Laboratory data

compound	density (experimental) [g/cm³]
Pb2(SO4)O (C2/m, lanarkite, artificial material)	6.923
MnSiO3 (I41/a, tetragonal garnet)	4.32